The valence and conduction bands of Re6Se8Cl2 are separated by 1.58 eV. Mo3Re is a metallic conductor, and has no band gap. The band gap of Zr5Re24 is 0 eV, as it is metallic. What is the band gap of ReSi? It has none, as it is a metal.